Band gap
- cerous oxide: 2.4 eV
- CeRh: 0 eV